Measured properties

Task: give the experimental result for ZnO (at 633 nm, uniaxial crystal, along c).
Answer: refractive index 2.007

Q: What refractive index has been measured for LiTbF4 (at 1064 nm, 300 K)?
A: 1.469.

Task: give the experimental result for CaV2O6(H2O)4 (at 589 nm, rossite, artificial crystals, least principal value).
Answer: refractive index 1.71

Task: give the experimental result for ZnCO3 (R-3c, at 589 nm, smithsonite, natural, about 1 wt% Fe, Mg, Ca oxides, along c).
Answer: refractive index 1.621

Task: give the experimental result for Mn2SiO4 (at 589 nm, olivine, greatest principal value).
Answer: refractive index 1.797

Q: What refractive index has been measured for MgF2 (at 184.968 nm, along c, 294 K)?
A: 1.448.

Task: give the experimental result for CdS (at 589 nm, hexagonal, in the basal plane, 298 K).
Answer: refractive index 2.506

Task: give the experimental result for Y3Fe5O12 (film, garnet).
Answer: refractive index 2.3

Q: What refractive index has been measured for Ca2UO2(CO3)3(H2O)11 (Aea2, at 589 nm, liebigite, greatest principal value)?
A: 1.539.

Task: give the experimental result for SrTiO3 (at 589.2 nm).
Answer: refractive index 2.4121

Q: What refractive index has been measured for CaF2 (Fm-3m, at 589 nm, fluorite, green synthetic crystal, probably doped)?
A: 1.435.

Task: give the experimental result for NaAlSi2O6 (polycrystal, at 589 nm, jadeite, aggregate mean, approximate).
Answer: refractive index 1.66

Q: What refractive index has been measured for KAlSi3O8 (P-1, at 589 nm, microcline, middle principal value)?
A: 1.524.

Q: What refractive index has been measured for PbCO3 (Pnma, at 589 nm, cerussite, greatest principal value)?
A: 2.076.

Task: give the experimental result for TiO2 (I41/amd, at 589 nm, anatase, along c).
Answer: refractive index 2.5

Task: give the experimental result for Na8(Al8Si28O72)(H2O)26 (at 589 nm, barrerite, least principal value).
Answer: refractive index 1.479

Task: give the experimental result for MnO(OH) (at 589 nm, manganite).
Answer: refractive index 2.2

Q: What refractive index has been measured for KAlSi3O8 (at 589 nm, orthoclase, single listed value)?
A: 1.52.

Task: give the experimental result for Na2LiFeSi6O15 (Cmce, at 589 nm, emeleusite, middle principal value).
Answer: refractive index 1.597

Q: What refractive index has been measured for Si (at photon energy near the band gap, 300 K)?
A: 3.5.

Task: give the experimental result for MnTiO3 (at 589 nm, pyrophanite, along c).
Answer: refractive index 2.21

Q: What refractive index has been measured for KLu(WO4)2 (C2/c, at 1000 nm, monoclinic I2/c, middle principal value)?
A: 2.03.

Q: What refractive index has been measured for Al2SiO4F2 (at 589 nm, topaz, natural crystal, least principal value)?
A: 1.6133.

Task: give the experimental result for Rb2Mg(SO4)2(H2O)6 (at 656 nm, middle principal value).
Answer: refractive index 1.4667

Q: What refractive index has been measured for SiC (average, nominally visible light, 298 K)?
A: 2.68.

Q: What refractive index has been measured for MgCl2(H2O)6 (at 589 nm, bischofite, middle principal value)?
A: 1.506.

Task: give the experimental result for Bi12GeO20 (at 633 nm).
Answer: refractive index 2.55

Task: give the experimental result for Ca2SiO4 (at 589 nm, β, middle principal value).
Answer: refractive index 1.722

Task: give the experimental result for LiNbO3 (R3c, at 633 nm, near-stoichiometric composition, along c).
Answer: refractive index 2.19

Q: What refractive index has been measured for NH4H2PO4 (at 633 nm, in the basal plane)?
A: 1.53.

Task: give the experimental result for CdO (at 671 nm, cubic).
Answer: refractive index 2.49

Q: What refractive index has been measured for NiSi (film, at 619.9 nm, polycrystalline film)?
A: 2.599.